Measured properties

composition	Seebeck coefficient (experimental) [μV/K]
CeSi2	7.8
Al (99.7% pure, 223 K)	-1.19
Fe80B20 (amorphous)	-3.4
BaLa4Cu5O13.1 (ceramic, oxygen-deficient perovskite, approximate value, metallic, oxygen content approximate, 298 K)	9
PbS (4e+19 carriers per cm³, p-type, approximate carrier density, 298 K)	50
CuAlO2 (film, 1.2e+18 carriers per cm³, p-type, sputtered, polycrystalline, oxygen annealed 90 min, 298 K)	230
NbB2 (300 K)	-1.4
Y (along c, 150 K)	-4.6
Ir (100 K)	1.42
(Ca2CoO3)(CoO2)1.62 (misfit layered, 298 K)	120
UBe13 (4 K)	-11
W (older Pb reference scale, 80 K)	-3.7